formula	Néel temperature (experimental) [K]
Pr2O2Bi (polycrystal)	15
Nd0.5Sr0.5MnO3 (Pnma, orthorhombic perovskite, ferromagnetic to antiferromagnetic transition on cooling)	115
YBa2Cu3O6	415
MnO (rocksalt)	118